Experimental results

When PrCo2Si2 (I4/mmm, body-centered tetragonal) is measured, the Néel temperature is 30 K.

Researchers measured NH4NiCl3 and found that its Néel temperature is 9 K.

Researchers measured Dy (α, hexagonal sites) and found that its Néel temperature is 179 K.

When SmRu4P12 (Im-3, filled skutterudite) is measured, the Néel temperature is 16.5 K.

Researchers measured CeCoGe3 (I4mm, BaNiSn3 type, lower transition, from ferrimagnetic to collinear antiferromagnetic state; upper magnetic ordering near 21 K) and found that its Néel temperature is 18 K.

When EuSe (Fm-3m, NaCl type, to AF I; further transitions at 2.8 K (ferrimagnetic) and 1.8 K (AF II)) is measured, the Néel temperature is 4.6 K.

Researchers measured Tm and found that its Néel temperature is 57 K.

When PrO2 (Fm-3m, fluorite, stoichiometric, prepared under oxygen pressure) is measured, the Néel temperature is 14 K.

When ErMn12 (I4/mmm, ThMn12 type, ordering of Mn moments) is measured, the Néel temperature is 87 K.

Researchers measured FeO (Fm-3m, NaCl type, exactly stoichiometric FeO not known) and found that its Néel temperature is 198 K.

Researchers measured CeCu2Si2 (tetragonal) and found that its Néel temperature is 0.7 K.

Researchers measured NiO (fcc) and found that its Néel temperature is 515 K.

When MnSe0.9Te0.1 (Fm-3m, NaCl type) is measured, the Néel temperature is 135 K.

Researchers measured KMnF3 (perovskite) and found that its Néel temperature is 87 K.

When NH4FeF4 (powder, TlAlF4 type) is measured, the Néel temperature is 135 K.

When Fe(OH)3 (Immm, bernalite, approximate; weakly ferromagnetic) is measured, the Néel temperature is 427 K.

When Dy (P63/mmc, hcp, onset of spiral order) is measured, the Néel temperature is 179 K.

Researchers measured KEr(MoO4)2 and found that its Néel temperature is 0.95 K.

Researchers measured Ni0.5Mn0.5 and found that its Néel temperature is 1100 K.

When Pu2S3 (Ce2S3 type) is measured, the Néel temperature is 7 K.

Researchers measured ErMn6Al6 (I4/mmm, ThMn12 type, rare-earth moments order) and found that its Néel temperature is 2.6 K.

Researchers measured CsMnI3 and found that its Néel temperature is 11.1 K.

When UN (Fm-3m, rock-salt) is measured, the Néel temperature is 49.5 K.

When Pr0.78Gd0.22B4 is measured, the Néel temperature is 17 K.